Reported measurements

compound, source, refractive index
(NH4)2SO4 (at 500 nm), experimental, 1.52
"LiNbO3 (at 4300 nm, along c)", experimental, 2.055
"Al6Si2O13 (at 589 nm, mullite, natural, minor Ti and Fe, greatest principal value)", experimental, 1.668
"Li2Si2O5 (at 589 nm, low-temperature form, greatest principal value)", experimental, 1.558
"MgF2 (film, at 633 nm, evaporated at 280 °C substrate temperature, measured in vacuum)", experimental, 1.384
"Al2SiO4F2 (at 589 nm, topaz, white variety, least principal value)", experimental, 1.61
"MgCO3(H2O)3 (at 589 nm, nesquehonite, greatest principal value)", experimental, 1.527
"As2S3 (amorphous, film, at 10000 nm)", experimental, 2.37
"Na2Mg5(PO4)4(H2O)7 (at 589 nm, least principal value)", experimental, 1.538
"Ba2NaNb5O15 (Cmm2, at 457.9 nm, orthorhombic tungsten bronze, greatest principal value, 303 K)", experimental, 2.4284
Ge (at 3000 nm), experimental, 4.04
"SiO2 (amorphous, film, CVD from silane and oxygen at 450 C, contains H)", experimental, 1.44